Experiment gives UO2(NO3)2(H2O)3 (298.15 K) a heat capacity of 320 J/(mol K).

Experiment gives Rb (300 K) a heat capacity of 31 J/(mol K).

Experiment gives Bi a heat capacity of 26 J/(mol K).

Experiment gives Pb (approximate, building-grade material) a heat capacity of 26 J/(mol K).